For AgAsSe2, E_g = 0.9 eV. Another example is Ag2CdGeS4, with an energy gap of 2.32 eV.